Measured properties

MoTc3 | measured | superconducting temperature 15.8 K
N0.88Nb0.256Ti0.744 | measured | superconducting temperature 14.72 K
HgBa2CuO4 (film, Hg-1201, zero resistance, in situ grown c-axis film on SrTiO3) | measured | superconducting temperature 40 K
Tl2Ba2CaCu2O8 (film) | measured | superconducting temperature 102 K
YBa2Cu3O7 (orthorhombic, approximate) | measured | superconducting temperature 90 K
La2C3 (I-43d, Pu2C3 type, approximate, depends on carbon content) | measured | superconducting temperature 11 K
V (film, maximum reported for thin films) | measured | superconducting temperature 6.02 K
HgBa2CuO5 (tetragonal, maximum reported Tc) | measured | superconducting temperature 97 K